## Rb2CuBr4(H2O)2 (tetragonal)
Measured results
magnetic order: ferromagnetic